Values from experiment

Task: give the experimental result for Pb2P2O7 (P-1).
Answer: melting point 824 °C

Task: give the experimental result for Pd5Si.
Answer: melting point 835 °C

Q: What melting point has been measured for FeS (troilite)?
A: 1188 °C.

Task: give the experimental result for Y2O3.
Answer: melting point 2489 °C

Task: give the experimental result for Rb.
Answer: melting point 38.8 °C

Q: What melting point has been measured for Na2Ca2Si3O9 (congruent)?
A: 1284 °C.

Task: give the experimental result for RbV(SO4)2(H2O)12.
Answer: melting point 64 °C

Q: What melting point has been measured for SrO (cubic)?
A: 2531 °C.

Task: give the experimental result for CsAl(SO4)2(H2O)12 (cubic alum).
Answer: melting point 117 °C

Task: give the experimental result for Y2Cu2O5 (incongruent, in air, approximate).
Answer: melting point 1122 °C

Task: give the experimental result for Cu2ZnSnSe4.
Answer: melting point 805 °C

Q: What melting point has been measured for Pa?
A: 1575 °C.

Task: give the experimental result for ZrN (fcc, depends on nitrogen pressure).
Answer: melting point 3200 °C

Task: give the experimental result for Mg12Nd (I4/mmm, tetragonal).
Answer: melting point 548 °C

Q: What melting point has been measured for TiB (orthorhombic)?
A: 2200 °C.

Q: What melting point has been measured for KZrF5 (congruent)?
A: 475 °C.